[lab-measured] BaSO4 (orthorhombic, 298 K): density = 4.49 g/cm³